Laboratory data

formula, source, melting point [°C]
GaI3 (orthorhombic), experimental, 212
"LiBH4 (P63mc, hexagonal, approximate, with slow hydrogen release)", experimental, 280
CeB6 (cubic), experimental, 2552
Ba3Y2WO9, experimental, 1470
KMg3(AlSi3O10)F2 (fluorphlogopite), experimental, 1375
MnO (nonstoichiometric compound), experimental, 1785
LaSi2, experimental, 1520
Mg2Pb (CaF2 type), experimental, 549
Ag2CdSiS4 (incongruent), experimental, 745
W0.95Re0.05, experimental, 3350
Sr(PO3)2 (α), experimental, 980
ThO2, experimental, 3390
Na2S2O3(H2O)5 (melts with decomposition), experimental, 48
SnCl4, experimental, -33.3
Cu2CdSnSe4 (incongruent), experimental, 782
"EuF2 (cubic, approximate)", experimental, 1380
SiHCl3, experimental, -128
NaAlSi3O8 (triclinic), experimental, 1100
Mn2As, experimental, 1029
Ni2Si (congruent), experimental, 1318
"MgSiO3 (clinoenstatite, incongruent, to forsterite and melt)", experimental, 1557
"Ni2PSn (Pnma, incongruent (peritectic))", experimental, 722
"Rb4GeP4Se12 (orthorhombic, congruent)", experimental, 416
ThGe, experimental, 1800
"TiPt (Pm-3m, β, CsCl type, congruent)", experimental, 1830
"N2O3 (solid, listed as freezing point)", experimental, -100.6
NbC0.86, experimental, 3500
Al2O3 (alumina fibre), experimental, 2040
HClO4(H2O) (solid), experimental, 49.905
PtF6, experimental, 56.7
Mo (bcc), experimental, 2622
AuZn (β), experimental, 760